When Y (polycrystal, α, 298 K) is measured, the linear thermal expansion coefficient is 10.6 10⁻⁶/K.
Researchers measured BaSmCo1.8Fe0.2O6 (double perovskite, oxygen-deficient (O6-delta), low-temperature range, 303 to 743 K) and found that its linear thermal expansion coefficient is 18.4 10⁻⁶/K.
When Cu (polycrystal, annealed, oxygen-free high-conductivity copper) is measured, the linear thermal expansion coefficient is 17 10⁻⁶/K.
When SiO2 (amorphous, 273 to 833 K) is measured, the linear thermal expansion coefficient is 0.53 10⁻⁶/K.
Researchers measured Ga (base-centred orthorhombic, 293 K) and found that its linear thermal expansion coefficient is 18 10⁻⁶/K.
When TiO (powder, cubic, quenched from 1000 C, vacancy-containing, 293 to 333 K) is measured, the linear thermal expansion coefficient is 7.6 10⁻⁶/K.
When BN (cubic, above 500 C) is measured, the linear thermal expansion coefficient is 5.7 10⁻⁶/K.
When KPb2Br5 (monoclinic, along c) is measured, the linear thermal expansion coefficient is 28 10⁻⁶/K.
When MgSiO3 (perovskite, along c, 77 to 298 K) is measured, the linear thermal expansion coefficient is 5.9 10⁻⁶/K.
When UO2 (1200 K) is measured, the linear thermal expansion coefficient is 10.76 10⁻⁶/K.
When Si3N4 (298 to 1273 K) is measured, the linear thermal expansion coefficient is 2.87 10⁻⁶/K.
When BeAl2O4 (chrysoberyl, Pbnm setting, along b, 298 to 963 K) is measured, the linear thermal expansion coefficient is 8.5 10⁻⁶/K.